Task: give the experimental result for O (γ, cubic).
Answer: unit cell a = 6.83 Å

Q: What unit cell has been measured for NdInAu (P-62m, powder, Fe2P type, sample contained a second phase)?
A: a = 7.72 Å, c = 4.12 Å.